Values from experiment

CuIn0.7Ga0.3Se2 (I-42d, chalcopyrite) by measurement -> unit cell a = 5.721 Å
Fe3C (cementite) by measurement -> unit cell a = 4.517 Å, b = 5.079 Å, c = 6.73 Å
CoCO3 (R-3c, G0_1 type) by measurement -> unit cell a = 4.66 Å, c = 15.08 Å
CuErPbSe3 (orthorhombic) by measurement -> unit cell a = 10.485 Å, b = 4.042 Å, c = 13.414 Å
SrSm2S4 (I-43d, Th3P4 type) by measurement -> unit cell a = 8.595 Å
Na2Ge2S5 (orthorhombic) by measurement -> unit cell a = 12.82 Å
V2O5 (oP14) by measurement -> unit cell a = 11.52 Å
AgNO3 (calcite type (NaNO3 structure), hexagonal cell, 437 K) by measurement -> unit cell a = 5.203 Å, c = 17.045 Å
MnF2 (Fm-3m, MnF2 V, fluorite, at 1 bar, 1123 K) by measurement -> unit cell a = 5.345 Å
F2 (Pm-3n, β, 50 K) by measurement -> unit cell a = 6.67 Å
N (Pa-3, α, low-temperature solid) by measurement -> unit cell a = 5.661 Å
CeO2 (powder) by measurement -> unit cell a = 5.412 Å